Values from experiment

Task: give the experimental result for KCr(SO4)2(H2O)12 (alum).
Answer: unit cell a = 12.2 Å

Q: What unit cell has been measured for Nd1.5Ba1.5Cu3O7 (ceramic, tetragonal Nd-123, oxygen-annealed, O content nominal)?
A: a = 3.884 Å, c = 11.607 Å.

Q: What unit cell has been measured for Ti3.79Mo (Im-3m, powder, bcc, nominal composition, hydrogen-free, annealed, 298 K)?
A: a = 3.241 Å.

Q: What unit cell has been measured for Pt2Si (P-62m, C22)?
A: a = 6.525 Å, c = 3.603 Å.

Q: What unit cell has been measured for Pt2FeCu (tulameenite, tetragonal)?
A: a = 3.891 Å, c = 3.577 Å.

Q: What unit cell has been measured for La3Si8O4N11?
A: a = 15.85 Å, b = 4.903 Å, c = 18.039 Å.

Task: give the experimental result for SiP2O7 (Pa-3, powder, cubic high-temperature form).
Answer: unit cell a = 7.46 Å

Task: give the experimental result for KNiF3 (perovskite).
Answer: unit cell a = 4.012 Å

Q: What unit cell has been measured for TbPd2P2 (I4/mmm, powder, ThCr2Si2 type)?
A: a = 4.056 Å, c = 9.845 Å.

Task: give the experimental result for CaPdF6 (R-3, LiSbF6 type).
Answer: unit cell a = 5.19 Å, c = 14.59 Å

Q: What unit cell has been measured for NiU2C3?
A: a = 6.415 Å, b = 3.546 Å, c = 13.232 Å.

Q: What unit cell has been measured for NaSrPO4 (P3, olgite)?
A: a = 5.565 Å, c = 7.05 Å.